Laboratory data

CePt2Ge2 by measurement -> magnetic order antiferromagnetic
UGeTe (I4/mmm, powder, UGeTe type) by measurement -> magnetic order antiferromagnetic
Ce(Cu0.35Ni0.65)2Ge2 by measurement -> magnetic order antiferromagnetic
BaFeO3 (hexagonal, below 160 K; ferromagnetic from 160 to 250 K) by measurement -> magnetic order antiferromagnetic
Ir0.49Mn0.51 (P4/mmm, tetragonal) by measurement -> magnetic order antiferromagnetic
BaTi2Fe4O11 (R-type hexaferrite) by measurement -> magnetic order ferrimagnetic
Co2FeGe by measurement -> magnetic order ferromagnetic
Eu0.97La0.03TiO3 (polycrystal) by measurement -> magnetic order ferromagnetic
BaLaFeO4 (I4/mmm, K2NiF4 type) by measurement -> magnetic order antiferromagnetic
MnS (P63mc, B4 (wurtzite), third kind ordering) by measurement -> magnetic order antiferromagnetic
La0.24Fe0.76 (amorphous, film) by measurement -> magnetic order ferromagnetic
NaNiF3 (perovskite) by measurement -> magnetic order antiferromagnetic
Mn3Ge2 (ferromagnetic between 164 and 283 K) by measurement -> magnetic order antiferromagnetic
V(Cr(CN)6)0.86(H2O)2.8 (Prussian blue analogue, cubic, mixed-valent V(II)/V(III)) by measurement -> magnetic order ferrimagnetic
Fe (α (bcc)) by measurement -> magnetic order ferromagnetic
Pr0.5Ca0.5MnO3 (CE-type, charge/orbital-ordered, zero field) by measurement -> magnetic order antiferromagnetic
ZnFe2O4 (spinel, at low temperature) by measurement -> magnetic order antiferromagnetic
DyTiO3 (non-collinear) by measurement -> magnetic order ferrimagnetic
CsMnCl3 (CsMnCl3 I (rhombohedral, 9-layer), G-type) by measurement -> magnetic order antiferromagnetic
Ni3Mn (Pm-3m, Cu3Au type, perfectly ordered) by measurement -> magnetic order ferromagnetic
PrSn3 (Pm-3m, AuCu3 type, type A) by measurement -> magnetic order antiferromagnetic
FeRh (Pm-3m, CsCl type, becomes ferromagnetic above about 350 K) by measurement -> magnetic order antiferromagnetic
CePt3Si (tetragonal, non-centrosymmetric) by measurement -> magnetic order antiferromagnetic
FeF3 (rhombohedral, canted) by measurement -> magnetic order antiferromagnetic